In the laboratory, FeNbO4 (monoclinic, fit above 60 K, minor α-Fe2O3 impurity, for Fe) shows an effective paramagnetic moment of 4.53 μB.
According to lab measurements, HoPdSn (Pnma, TiNiSi type, for Ho) has an effective paramagnetic moment of 11.07 μB.
According to lab measurements, Sr3V2O7 (polycrystal, tetragonal, metallic, mainly Pauli paramagnetic; Curie-Weiss fit above 100 K with temperature-independent term, for V) has an effective paramagnetic moment of 0.4 μB.
According to lab measurements, UAsTe (I4/mmm, UGeTe type, for U) has an effective paramagnetic moment of 3.34 μB.
According to lab measurements, UO2 (from Curie-Weiss behaviour, for U) has an effective paramagnetic moment of 3.28 μB.
According to lab measurements, Sc2FeRu2Rh3B2 (fit 500-800 K, for Fe) has an effective paramagnetic moment of 4.2 μB.
According to lab measurements, Cu(NH3)4SO4(H2O) (for Cu) has an effective paramagnetic moment of 1.81 μB.
In the laboratory, SmPt2Si2 (for Sm) shows an effective paramagnetic moment of 0.7 μB.
According to lab measurements, Mn0.3NbS2 (fit below 100 K, for Mn) has an effective paramagnetic moment of 6.2 μB.
According to lab measurements, Au0.95Co0.05 (for Co) has an effective paramagnetic moment of 4.06 μB.
In the laboratory, Mn0.47Ga0.53 (for Mn, 273 to 723 K) shows an effective paramagnetic moment of 3.95 μB.
In the laboratory, Mn0.3NbS2 (from data below 100 K, for Mn) shows an effective paramagnetic moment of 6.2 μB.
According to lab measurements, Ba2MnSe3 (for Mn) has an effective paramagnetic moment of 4.9 μB.
In the laboratory, Ce2In3 (fit above about 73 K, for Ce) shows an effective paramagnetic moment of 2.73 μB.
In the laboratory, BaFeSi4O10 (gillespite, for Fe, 300 K) shows an effective paramagnetic moment of 5.01 μB.
In the laboratory, MoI3 (approximate, prepared from the elements, for Mo, 298 K) shows an effective paramagnetic moment of 1.4 μB.
In the laboratory, Gd3Al2 (for Gd, 275 to 385 K) shows an effective paramagnetic moment of 8.17 μB.
According to lab measurements, Mn7Ga6 (for Mn, 1043 to 1133 K) has an effective paramagnetic moment of 4.27 μB.
In the laboratory, PuAs (modified Curie-Weiss fit with constant term, not corrected for exchange, for Pu) shows an effective paramagnetic moment of 0.98 μB.
In the laboratory, LaMnO3 (Pnma, orthorhombic perovskite, for Mn) shows an effective paramagnetic moment of 5.3 μB.
According to lab measurements, TbP (for Tb) has an effective paramagnetic moment of 9.28 μB.
According to lab measurements, CeAl3 (Curie-Weiss behaviour down to 10 K, for Ce) has an effective paramagnetic moment of 2.53 μB.
According to lab measurements, Gd2O2Bi (I4/mmm, ThCr2Si2 type, for Gd) has an effective paramagnetic moment of 7.9 μB.
In the laboratory, TmSb (Fm-3m, NaCl type, from high-temperature susceptibility, for Tm) shows an effective paramagnetic moment of 7.46 μB.